## K2Au2GeS4 (monoclinic)
Measured results
monoclinic angle β: 114.33 °

## Na2Mg(SO4)2(H2O)4 (bloedite)
Measured results
monoclinic angle β: 100.7 °